{"formula": "UO2CO3(H2O) (at 589 nm, blatonite, along c)", "source": "measured", "refractive index": 1.612}
{"formula": "Pt(N2H4)2Cl2 (isomer with N2H4 trans to Cl, least principal value)", "source": "measured", "refractive index": 1.745}
{"formula": "NaCa3(UO2)(CO3)3SO4F(H2O)4 (at 589 nm, along c)", "source": "measured", "refractive index": 1.532}
{"formula": "KNO3 (at 589 nm, orthorhombic, greatest principal value)", "source": "measured", "refractive index": 1.5046}
{"formula": "SiO2 (amorphous, fused quartz, wavelength not stated in table, 298 K)", "source": "measured", "refractive index": 1.459}
{"formula": "ZnO (at 630 nm, in the basal plane)", "source": "measured", "refractive index": 1.99}
{"formula": "Ca5B12O23(H2O)9 (at 589 nm, priceite, greatest principal value)", "source": "measured", "refractive index": 1.594}
{"formula": "SrB4O7 (at 589 nm, least principal value)", "source": "measured", "refractive index": 1.734}
{"formula": "Ge (film, over 1000 A thick, visible)", "source": "measured", "refractive index": 5}
{"formula": "VO(OH)2 (at 589 nm, duttonite, greatest principal value)", "source": "measured", "refractive index": 2.01}
{"formula": "GaAs (at 532 nm)", "source": "measured", "refractive index": 4.13}
{"formula": "RbCl (at 10000 nm, cubic)", "source": "measured", "refractive index": 1.465}
{"formula": "Al2SiO5 (at 589 nm, kyanite, greatest principal value)", "source": "measured", "refractive index": 1.73}
{"formula": "RbBr (Fm-3m, rocksalt)", "source": "measured", "refractive index": 1.55}
{"formula": "K2SO4 (at 486.1 nm, arcanite, middle principal value)", "source": "measured", "refractive index": 1.4995}
{"formula": "As2Se3 (amorphous, film, at 1240 nm, evaporated then light-exposed)", "source": "measured", "refractive index": 2.848}
{"formula": "Al2O3 (γ)", "source": "measured", "refractive index": 1.736}
{"formula": "ZnS (cubic (point group -43m))", "source": "measured", "refractive index": 2.37}
{"formula": "TiO2 (P42/mnm, at 589 nm, rutile, synthetic, least principal value)", "source": "measured", "refractive index": 2.616}
{"formula": "Ca(NO3)2(H2O)4 (P21/c, at 589 nm, monoclinic, middle principal value)", "source": "measured", "refractive index": 1.498}
{"formula": "Tl2Zn(SO4)2(H2O)6 (at 486 nm, monoclinic, least principal value)", "source": "measured", "refractive index": 1.6037}
{"formula": "CsCaVO4(H2O)6.5 (at 589 nm, hexagonal, in the basal plane)", "source": "measured", "refractive index": 1.591}
{"formula": "ZnS (at 2000 nm, Irtran-2)", "source": "measured", "refractive index": 2.26}
{"formula": "NiF2(HF)5(H2O)6 (at 589 nm, along c, 298 K)", "source": "measured", "refractive index": 1.408}